composition & method & transverse speed of sound [km/s] \\
\hline
CaMgSi2O6 (diopside, displacement along [010], along [100]) & experiment & 4.6 \\
Pb (polarised along [1-10], along [110], 293 K) & experiment & 0.57 \\
Mg (along c, 293 K) & experiment & 3.06 \\
AlN (ceramic, density 3.23 g/cm3) & experiment & 6.27 \\
KAlSi3O8 (orthoclase, mean value for mineral) & experiment & 3.07 \\
Pt (cubic, 0 K) & experiment & 1.747 \\
Mg1.86Fe0.14SiO4 (olivine, displacement along [100], along [001]) & experiment & 4.874 \\
Au (isotropic solid, 293 K) & experiment & 1.2 \\
LiIO3 (hexagonal, polarised along [001], along [100], 293 K) & experiment & 2.57 \\
InSb (F-43m, zincblende, perpendicular transverse mode, along [110]) & experiment & 1.62 \\
CdSnAs2 (chalcopyrite) & experiment & 2.06 \\
ZnS (F-43m, sphalerite) & experiment & 2.81 \\